| compound | unit cell, experimental |
|---|---|
| BaSnO3 (Pm-3m, cubic perovskite) | a = 4.108 Å |
| Rb2KC60 (fcc, sample 2 of 2, nominal composition) | a = 14.364 Å |
| Pb0.5Fe3(SO4)2(OH)6 (plumbojarosite, trigonal) | c = 33.758 Å |
| PtP2 (Pa-3, powder, C2) | a = 5.694 Å |
| DyAlO3 (orthorhombic perovskite type) | a = 5.21 Å, b = 5.31 Å, c = 7.4 Å |
| Na2Ca10Al20Si6P10O60(OH)36(H2O)16 (I213, viséite, cubic (ANA type), high-temperature cubic form) | a = 13.65 Å |
| CoAs2 (arsenopyrite, 298 K) | c = 5.96 Å |
| KAl3Si3O10(OH)2 (muscovite, monoclinic) | a = 5.19 Å, b = 9 Å, c = 20.1 Å |
| PtI4 (I41/a) | a = 6.77 Å, c = 31.1 Å |
| U4O9 (cubic, based on CaF2 type) | a = 5.43 Å |
| Fe17Dy2C (R-3m, powder, 300 K) | a = 8.595 Å, c = 12.45 Å |
| ErNa(PO3)4 (type II) | a = 7.155 Å, b = 12.987 Å, c = 9.662 Å |
| Y2Si2O7 (monoclinic, unique axis c setting) | a = 4.663 Å, b = 5.536 Å, c = 10.784 Å |
| ZrSiO4 (I41/amd, zircon type) | a = 6.593 Å, c = 5.942 Å |
| MgTl (Pm-3m, CsCl type, 298 K) | a = 3.64 Å |
| Mg7Si8O22(OH)2 (anthophyllite, 298 K) | a = 18.61 Å, b = 18.01 Å, c = 5.24 Å |
| Na16Ba8Si136 (Fd-3m, type II clathrate) | a = 14.69 Å |
| Ce (Fm-3m, fcc, form stable from -10 to 730 C) | a = 5.16 Å |
| Tl2Mo9S11 (R-3) | a = 9.3 Å, c = 35.37 Å |
| Ru (293 K) | a = 2.706 Å, c = 4.281 Å |
| ErBrH0.70 (R-3m, ZrCl type) | a = 3.768 Å, c = 28.729 Å |
| Zr0.95Ce0.05O2 (monoclinic, hydrothermally treated at 1400 C) | a = 5.169 Å, b = 5.223 Å, c = 5.336 Å |
| Co2ZrSn (Fm-3m, L2_1) | a = 6.249 Å |
| NaF (Fm-3m, rock salt) | a = 4.624 Å |
| LiCd3 | a = 3.09 Å, c = 4.9 Å |
| Ca5(PO4)3(OH) (hydroxylapatite, synthetic) | a = 9.418 Å |
| ZnMn3O7(H2O)3 (triclinic) | a = 7.54 Å, b = 7.54 Å, c = 8.22 Å |
| NdBr3 (PuBr3 type) | a = 12.65 Å, b = 4.11 Å, c = 9.16 Å |
| Y0.7Gd0.3Ba2Cu3O6.68 (polycrystal, orthorhombic) | a = 3.835 Å, b = 3.887 Å, c = 11.559 Å |
| Ni2FeBO5 (ludwigite type) | a = 9.2 Å, b = 12.21 Å, c = 3.006 Å |
| ZrTc2 (P63/mmc, MgZn2 type (C14)) | a = 5.218 Å, c = 8.653 Å |
| Sm2Fe3Si5 (P4/mnc, Sc2Fe3Si5 type) | a = 10.47 Å, c = 5.55 Å |